Values from experiment

formula & method & monoclinic angle β [°] \\
\hline
Mg2(CO3)(OH)2(H2O)0.5 (pokrovskite) & experiment & 96.6 \\
Pb2Ca6MnSi6O18(SO4)2(OH)2(H2O)4 (roeblingite, monoclinic) & experiment & 106.65 \\
Na0.58Mn2O4(H2O)1.5 (birnessite) & experiment & 103.2 \\
Pb8.04Fe1.96Sb12.13S28 (jamesonite, monoclinic solid solution) & experiment & 91.37 \\
Sn2P2S6 (phase II (monoclinic, ferroelectric), Pn setting) & experiment & 91.15 \\
KCuCl3 (monoclinic) & experiment & 97.17 \\
CsLa(SO4)2(H2O)4 & experiment & 94.501 \\
K2ZrSi2O7 (khibinskite, natural mineral) & experiment & 116.5 \\
Ca(NH4)2(PO3OH)2(H2O) (mundrabillaite) & experiment & 98 \\
Fe2(SO4)3(H2O)7 (kornelite) & experiment & 96.8 \\
GeSnS3 (monoclinic) & experiment & 105.45 \\
Cs8(UO2)4(WO4)4(WO5)2 (monoclinic) & experiment & 90 \\
Na6Sn2S7 (monoclinic) & experiment & 109.97 \\
SiO2 (moganite) & experiment & 90.08 \\
KNdGeS4 (monoclinic) & experiment & 107.8 \\
LiP (LiAs type) & experiment & 118.15 \\
KMnF4(H2O) (298 K) & experiment & 104.69 \\
Fe2Al9Si4O22(OH)2 (staurolite, monoclinic) & experiment & 90 \\
Dy(OH)2Cl (1s monoclinic) & experiment & 107.88 \\
CuSiF6(H2O)4 & experiment & 105.2 \\
AlBeSiO4(OH) (euclase, monoclinic) & experiment & 100.25 \\
Ga2O3 (β) & experiment & 103 \\
Ca3Fe4(OH)6(H2O)3(AsO4)4 (arseniosiderite) & experiment & 96 \\
Pb4Zn2(SO4)(SiO4)(Si2O7) (queitite) & experiment & 108.2 \\